formula	heat of fusion (measured) [kJ/mol]
NaCl (halite)	28.16
TlBr	16
Au	12
N2 (β, hexagonal)	0.716
LiF	26.88
Pb (Fm-3m, fcc)	5.11
Pr	6.91
POF3 (sublimation minus vaporisation heat, approximate)	15.06